Researchers measured Fe0.99O and found that its magnetic order is antiferromagnetic.

Researchers measured GdNi2 (polycrystal, cubic Laves phase) and found that its magnetic order is ferromagnetic.

When LaFeO3 (canted, weak ferromagnetism) is measured, the magnetic order is antiferromagnetic.

When Nd (very low temperature) is measured, the magnetic order is antiferromagnetic.